Experiment gives Ba4Ga4SnSe12 (tetragonal) a unit cell of a = 13.607 Å, c = 6.51 Å.
Experiment gives Au2AlTi (Pm-3m, CsCl type, annealed at 500 C, quenched) a unit cell of a = 3.198 Å.
Experiments find that CrHo2S4 (orthorhombic, cell with halved c) has a unit cell of a = 12.51 Å, b = 12.51 Å, c = 3.76 Å.
Experiments find that NH4NO3 (Pm-3m, NH4NO3 (1), cubic) has a unit cell of a = 4.4 Å.
Experiments find that SrBPO5 (trigonal) has a unit cell of a = 6.885 Å.
Experiment gives PbO1.40 (β' pseudocubic defect-fluorite, pseudocubic cell) a unit cell of a = 5.48 Å.
Experiment gives KTlO2 (R-3m, α-NaFeO2 type) a unit cell of a = 3.43 Å, c = 18.3 Å.
Experiments find that Cu(H2O)4(UO2HGeO4)2(H2O)2 has a unit cell of a = 17.66 Å, b = 7.148 Å, c = 6.817 Å.
Experiment gives IrAsTe (pyrite-type derivative, 298 K) a unit cell of a = 6.164 Å.
Experiments find that NaHg(CN)2Cl(H2O) has a unit cell of a = 11.779 Å, b = 6.06 Å, c = 18.38 Å.
Experiment gives Nd0.6Sr0.4CoO3 (powder, orthorhombic GdFeO3-type perovskite, oxygen content 3-delta) a unit cell of a = 5.363 Å, b = 5.411 Å, c = 7.586 Å.
Experiment gives RbCuZnS2 (tetragonal, along a) a unit cell of a = 3.958 Å.
Experiment gives Ca0.2La0.53TiO3 a unit cell of a = 5.47 Å, b = 5.47 Å, c = 7.75 Å.
Experiment gives Ni2P (P-62m, Fe2P type, annealed at 850 C, multiphase sample) a unit cell of c = 3.391 Å.
Experiments find that VO2 (powder, M1 (monoclinic, MoO2 type), 295 K) has a unit cell of a = 5.752 Å, b = 4.526 Å, c = 5.379 Å.
Experiments find that (SnSe)1.16(NbSe2)1 (orthorhombic misfit layer compound, NbSe2 sublattice) has a unit cell of a = 3.441 Å, b = 5.971 Å, c = 24.572 Å.
Experiment gives SmVO3 (perovskite) a unit cell of a = 3.89 Å.
Experiment gives GdFeC (primitive hexagonal) a unit cell of a = 9.12 Å, c = 5.97 Å.
Experiments find that Pt13Al3 (tetragonal) has a unit cell of a = 7.698 Å, c = 7.844 Å.
Experiment gives YCrS3 (monoclinic) a unit cell of a = 5.75 Å, b = 10.65 Å, c = 21.24 Å.
Experiment gives CuDy3SiSe7 (hexagonal) a unit cell of c = 5.97 Å.
Experiment gives Ga2Te5 (I4/m, tetragonal) a unit cell of a = 7.913 Å, c = 6.848 Å.
Experiment gives Cu3P (P-3m1, high-temperature hexagonal, modification stable above 550 C) a unit cell of a = 4.092 Å, c = 7.186 Å.
Experiment gives TaSe2 (R3m, 6R) a unit cell of a = 3.455 Å.
Experiment gives CuTeCl (tetragonal) a unit cell of a = 15.63 Å, c = 4.78 Å.
Experiments find that Ti3Sb (D8_m) has a unit cell of a = 10.465 Å, c = 5.264 Å.
Experiments find that MnF3 (monoclinic) has a unit cell of a = 13.448 Å, b = 5.037 Å.
Experiments find that NdFe12B6 (R-3m, SrNi12B6 type, metastable, impurity phase present, 298 K) has a unit cell of a = 9.605 Å, c = 7.549 Å.
Experiments find that Ti3Cu4 (tI14) has a unit cell of a = 3.13 Å, c = 19.94 Å.
Experiment gives U4O9 (cubic subcell a0; true superlattice cell is 8 a0) a unit cell of a = 5.44 Å.
Experiment gives Na2Mn5FeAl(PO4)6 (bobfergusonite) a unit cell of a = 12.776 Å, b = 12.488 Å, c = 11.035 Å.
Experiments find that Co(NH3)6SO4Br (Fm-3m, K2PtCl6 type (J1_1)) has a unit cell of a = 10.53 Å.